Measured properties

Q: What Poisson's ratio has been measured for TbB6 (equals c12/(c11+c12), not polycrystal average, along [100], 200 K)?
A: 0.098.

Task: give the experimental result for Re (P63/mmc, hcp (A3)).
Answer: Poisson's ratio 0.286

Q: What Poisson's ratio has been measured for TlBr (Pm-3m, CsCl type, Hill average of single-crystal constants, 293 K)?
A: 0.324.

Q: What Poisson's ratio has been measured for C60 (3D-polymerized fullerite, ultrahard, quenched after synthesis at 13 GPa and 1670 K)?
A: 0.39.